Q: What bond length has been measured for Mg(NH2)2 (for Mg-N)?
A: 2.084 Å.

Q: What bond length has been measured for K6Mo7O24(H2O)4 (mean, Mo to terminal O, for Mo-O)?
A: 1.74 Å.